formula	Curie-Weiss temperature (experimental) [K]
La12Fe57.5As41 (field parallel to ac plane, fit 150-300 K)	128.5
MnO	-461
YMnSi (P4/nmm, PbFCl type, sample synthesized at 1300 C and 1.0 GPa)	280
RbVF3 (Pm-3m, cubic perovskite)	-190